According to lab measurements, Co (hexagonal, 293 K) has a magnetic anisotropy constant of 0.43 MJ/m³.
In the laboratory, Co0.030Ni0.970 (K1; composition converted from mass %, 293 K) shows a magnetic anisotropy constant of -0.001 MJ/m³.
In the laboratory, Ni (cubic, cubic K1, 298 K) shows a magnetic anisotropy constant of -0.005 MJ/m³.
According to lab measurements, Fe3Al (disordered bcc, K1, quenched, disordered, 298 K) has a magnetic anisotropy constant of 0.004 MJ/m³.
In the laboratory, Ni (Fm-3m, fcc, K1, 77 K) shows a magnetic anisotropy constant of -0.084 MJ/m³.
In the laboratory, Fe2.44Ti0.56O4 (290 K) shows a magnetic anisotropy constant of -0.007 MJ/m³.
According to lab measurements, Fe (bcc, K1, 298 K) has a magnetic anisotropy constant of 0.048 MJ/m³.
In the laboratory, YCo5 (P6/mmm, CaCu5 type, K1, 4.2 K) shows a magnetic anisotropy constant of 7.4 MJ/m³.
In the laboratory, Fe0.2Ni0.8 (fcc, 80% Ni, atomic or weight percent not stated; not quenched, ten times smaller after quenching, 300 K) shows a magnetic anisotropy constant of -0.002 MJ/m³.
In the laboratory, BaCo2Fe16O27 (P63/mmc, W-type hexaferrite) shows a magnetic anisotropy constant of -0.35 MJ/m³.
In the laboratory, Mg0.75Mn0.53Fe1.71O3.96 (Fd-3m, spinel, K1, 293 K) shows a magnetic anisotropy constant of -0.004 MJ/m³.
In the laboratory, La2Co14B (effective K1, 298 K) shows a magnetic anisotropy constant of -1.4 MJ/m³.
In the laboratory, Mn0.96Co0.04Fe2O4 (Fd-3m, spinel, K1, 200 K) shows a magnetic anisotropy constant of 0.011 MJ/m³.
According to lab measurements, Fe0.1Co0.2Ni0.7 (K1; composition in %, 473 K) has a magnetic anisotropy constant of -0.0025 MJ/m³.
In the laboratory, Y3Fe5O12 (Ia-3d, garnet, 80 K) shows a magnetic anisotropy constant of -0.0022 MJ/m³.
In the laboratory, Sm0.3Lu0.3Y1.48Ca0.92Ge0.92Fe4.08O12 (film, garnet, uniaxial anisotropy of bubble film) shows a magnetic anisotropy constant of 0.002 MJ/m³.
In the laboratory, FePt (P4/mmm, L1_0, approximate) shows a magnetic anisotropy constant of 7 MJ/m³.
In the laboratory, MgFe2O4 (cubic, K1, 298 K) shows a magnetic anisotropy constant of -0.0025 MJ/m³.
In the laboratory, BaFe12O19 (hexagonal, 298 K) shows a magnetic anisotropy constant of 0.3 MJ/m³.
According to lab measurements, Y1.92Sm0.1Ca0.98Fe4.02Ge0.98O12 (film, garnet, cubic K1, as distinct from uniaxial Ku) has a magnetic anisotropy constant of -0.0002 MJ/m³.
In the laboratory, FePt (P4/mmm, L1_0, uniaxial Ku, approximate) shows a magnetic anisotropy constant of 7 MJ/m³.
In the laboratory, Co (hexagonal, 0 K) shows a magnetic anisotropy constant of 0.68 MJ/m³.
According to lab measurements, BaFe12O19 (M-type hexaferrite, K1, uniaxial, approximate, along c, 300 K) has a magnetic anisotropy constant of 0.32 MJ/m³.
According to lab measurements, Y3Fe5O12 (Ia-3d, garnet, 300 K) has a magnetic anisotropy constant of -0.00067 MJ/m³.